| compound | density [g/cm³], measured |
|---|---|
| Ca5(PO4)3F (Yb-doped) | 3.19 |
| P (amorphous, red, 293 K) | 2.2 |
| Pd0.603Ag0.397 | 11.4 |
| SiO2 (quartz, specific gravity) | 2.7 |
| K4P2O7(H2O)3 (printed as relative density) | 2.33 |
| Ca3Al2(SiO4)3 (Ia-3d, grossularite garnet, specific gravity of mineral) | 3.53 |
| Al2O3 (R-3c, corundum, ruby, lightly Cr-doped) | 3.98 |
| Cs2PrO3 (Cmc21, Cs2PbO3 type) | 5.18 |
| Sn (α (grey tin), 286 K) | 5.77 |
| Mo0.752Nb0.248 (298 K) | 9.828 |
| Al6C3N2 | 3.04 |
| NaCl (halite, initial density of shock-wave samples) | 2.159 |
| CsCN | 3.34 |
| Mg7Si8O22(OH)2 (Pnma, anthophyllite) | 2.95 |
| Ce2(SO4)3(H2O)5 (monoclinic) | 3.16 |
| NbTe2 | 7.6 |
| La2O2S | 5.81 |
| MgTiO3 (hexagonal, 298 K) | 3.85 |
| PtSb2 (Pa-3, geversite, from X-ray cell) | 10.91 |
| Ba2HgS3 (orthorhombic) | 5.59 |
| W2B5 (theoretical density) | 13.17 |
| Hg3AsSbS3 (tvalchrelidzeite, monoclinic, X-ray density) | 7.505 |
| Pd3S (Ama2, orthorhombic high-temperature phase, quenched) | 9.58 |
| Mg6Fe2CO3(OH)16(H2O)4 (P63/mmc, sjogrenite) | 2.11 |
| CuPbTlAs2S5 (wallisite) | 5.71 |
| Cu2ZnGeSe4 (tetragonal, calculated from X-ray cell) | 5.52 |
| Re (hexagonal) | 21.03 |
| AlN (ceramic, >99.5% pure) | 3.25 |
| Cd (printed as specific gravity) | 8.648 |
| Cu3AsS4 (enargite, mineral, specific gravity) | 4.4 |
| Ti0.716Ta0.284 (60 wt% Ta alloy, 298 K) | 8 |
| Fe2O3 (γ, 293 K) | 4.89 |